Experimental results

As measured, CoCl2(H2O)2 (C2/m, for Co-O, 298 K) is found to have a bond length of 2.034 Å. K2BaCo(NO2)6 (Fmmm, β, long bond of Jahn-Teller elongated octahedron, for Co-N, 140 K) was studied experimentally, and its bond length equals 2.1 Å. Mn (β, for Mn-Mn) was studied experimentally, and its bond length equals 2.373 Å. Be (P63/mmc, hcp, for Be-Be, 298 K) was studied experimentally, and its bond length equals 2.24 Å. SnS2 (CdI2 type, for Sn-S) was studied experimentally, and its bond length equals 2.56 Å. RbHSeO4 (O half H donor, half acceptor (disordered H), for Se-O) was studied experimentally, and its bond length equals 1.671 Å. ZnSe (F-43m, sphalerite (B3), for Zn-Se) was studied experimentally, and its bond length equals 2.454 Å. As measured, C (graphite, for C-C, in the basal plane) is found to have a bond length of 1.4 Å. As measured, Lu3Fe5O12 (Ia-3d, garnet, dodecahedral site, shorter of two distances, for Lu-O) is found to have a bond length of 2.319 Å. As measured, CeC2 (I4/mmm, CaC2 type, for C-C, 5 K) is found to have a bond length of 1.281 Å. As measured, MgB2 (P6/mmm, AlB2 type, for Mg-B) is found to have a bond length of 2.5 Å. As measured, AlSiO3(OH) (mean over octahedral Si site, for Si-O, 298 K) is found to have a bond length of 1.814 Å. As measured, CeNi5Sn (P63/mmc, for Ce-Ni) is found to have a bond length of 2.83 Å. As measured, Pu2S3 (I-43d, Th3P4 type, for Pu-S) is found to have a bond length of 2.92 Å. As measured, P (for coordination number 3, for P-P) is found to have a bond length of 2.22 Å. As measured, NbS3 (distorted ZrSe3 type, S2 anion pair, for S-S) is found to have a bond length of 2.05 Å. KI (Fm-3m, rock-salt, for K-I) was studied experimentally, and its bond length equals 3.52 Å. As measured, TiCl2 (CdX2 type (layered), for Ti-Cl) is found to have a bond length of 2.499 Å. Ti4O7 (low-temperature triclinic, average over Ti(2) octahedron, for Ti-O, 120 K) was studied experimentally, and its bond length equals 1.973 Å. As measured, CrF2 (distorted rutile, four short bonds in xy plane of Jahn-Teller elongated octahedron, for Cr-F) is found to have a bond length of 2 Å. NaF (for Na-F) was studied experimentally, and its bond length equals 2.32 Å. As measured, AlSb (for Al-Sb) is found to have a bond length of 2.66 Å. As measured, ZnS (zinc blende, for Zn-S) is found to have a bond length of 2.35 Å. InSb (for In-Sb) was studied experimentally, and its bond length equals 2.805 Å.